{"formula": "Sn2P2S6 (at 633 nm, monoclinic, r221, unclamped, 298 K)", "source": "lab-measured", "Pockels coefficient [pm/V]": 92}
{"formula": "KNbO3 (orthorhombic (mm2), r33, unclamped)", "source": "lab-measured", "Pockels coefficient [pm/V]": 64}
{"formula": "LiNbO3 (at 632.8 nm, r33)", "source": "lab-measured", "Pockels coefficient [pm/V]": 30}
{"formula": "Ba2NaNb5O15 (at 633 nm, r42, unclamped, absolute value)", "source": "lab-measured", "Pockels coefficient [pm/V]": 92}
{"formula": "LiNbO3 (at 630 nm, r13 = r23, low frequency)", "source": "lab-measured", "Pockels coefficient [pm/V]": 9.6}
{"formula": "LiTaO3 (at 3390 nm, r51, clamped)", "source": "lab-measured", "Pockels coefficient [pm/V]": 15}
{"formula": "ZnS (cubic, -43m, r41, unclamped)", "source": "lab-measured", "Pockels coefficient [pm/V]": 1.5}
{"formula": "ZnS (P63mc, at 3390 nm, wurtzite, r33, clamped)", "source": "lab-measured", "Pockels coefficient [pm/V]": 1.7}
{"formula": "LiNbO3 (trigonal 3m, r51)", "source": "lab-measured", "Pockels coefficient [pm/V]": 28}
{"formula": "ZnO (effective coefficient r_c, approximate)", "source": "lab-measured", "Pockels coefficient [pm/V]": 2.6}
{"formula": "GaAs (at 1300 nm, r41)", "source": "lab-measured", "Pockels coefficient [pm/V]": 1.43}
{"formula": "LiNbO3 (at 633 nm, r33, clamped, magnitude, 50-86 MHz)", "source": "lab-measured", "Pockels coefficient [pm/V]": 30.8}